Laboratory data

According to lab measurements, CuSbTe2 (Bi2Te3-like hexagonal, 298 K) has a unit cell of a = 4.22 Å, c = 29.9 Å.
In the laboratory, Ni5P4 (P63mc, Ni5P4 type, annealed at 810 C, with NiP2) shows a unit cell of a = 6.793 Å, c = 10.984 Å.
According to lab measurements, CeB4 (tetragonal) has a unit cell of a = 7.205 Å, c = 4.09 Å.
According to lab measurements, SmCo3B2 (P6/mmm, 298 K) has a unit cell of a = 5.079 Å.
In the laboratory, Fe9MnTi10H13 shows a unit cell of a = 4.397 Å, b = 4.531 Å, c = 2.995 Å.
In the laboratory, Cs2NaAlF6 (Fm-3m, cubic elpasolite, high-pressure form) shows a unit cell of a = 8.628 Å.
According to lab measurements, ScI3 (R-3, BiI3 type) has a unit cell of a = 7.135 Å, c = 20.36 Å.
In the laboratory, Ca4Al8Si8O32(H2O)18 (gismondine) shows a unit cell of a = 10.023 Å, b = 10.616 Å, c = 9.843 Å.
According to lab measurements, Be(PO3)2 (monoclinic, below 96 C, 291 K) has a unit cell of a = 14.062 Å, b = 8.629 Å, c = 7.091 Å.
In the laboratory, ZnLu2S4 (olivine type) shows a unit cell of b = 7.658 Å.
According to lab measurements, LaCu5 (P6/mmm, D2d) has a unit cell of a = 5.186 Å, c = 4.11 Å.
According to lab measurements, SiO2 (P63/mmc, high tridymite, high-temperature form) has a unit cell of a = 5.03 Å, c = 8.22 Å.
According to lab measurements, Al23CuFe4 (orthorhombic) has a unit cell of b = 6.441 Å, c = 8.778 Å.
In the laboratory, K0.6TaS2 (K content approximate) shows a unit cell of a = 3.332 Å.
According to lab measurements, TlPd3O4 (Fm-3m, cubic) has a unit cell of a = 9.596 Å.
According to lab measurements, PrFe2Ga8 (CeFe2Al8 type) has a unit cell of a = 12.47 Å, b = 14.29 Å, c = 4.08 Å.
According to lab measurements, BeTe (F-43m, zincblende) has a unit cell of a = 5.59 Å.
According to lab measurements, Al2O3(As2O5)3(H2O)10 (orthorhombic cell, Z = 2) has a unit cell of a = 12.3 Å, b = 4.64 Å, c = 8.61 Å.
According to lab measurements, InN (P63mc, wurtzite) has a unit cell of a = 3.538 Å, c = 5.703 Å.
In the laboratory, Sr1.61La0.26Ba0.13FeMoO6 (I4/m, polycrystal, tetragonal double perovskite) shows a unit cell of a = 5.584 Å, c = 7.921 Å.
According to lab measurements, CsBr (Pm-3m, CsCl type) has a unit cell of a = 4.28 Å.
In the laboratory, Cu0.84Zn1.16(OH)AsO4 (andalusite type) shows a unit cell of b = 8.52 Å, c = 5.99 Å.
In the laboratory, ZnMoTeO6 (orthorhombic) shows a unit cell of b = 5.043 Å.
In the laboratory, SmF3 (P-3c1, hexagonal LaF3 type, high-temperature modification) shows a unit cell of a = 7.07 Å, c = 7.24 Å.